Values from experiment

By experiment, one obtains for Al2O3 (at 66138 nm, sapphire, along c) a refractive index of 3.5856.
Measurements on Au (film, at 200 nm, vacuum-deposited thin film) yield a refractive index of 1.427.
Measurements on NaCa2Al5Si5O20(H2O)6 (at 589 nm, thomsonite, greatest principal value) yield a refractive index of 1.543.
Measurements on Tl2Cu(SeO4)2(H2O)6 (at 589 nm, least principal value) yield a refractive index of 1.6396.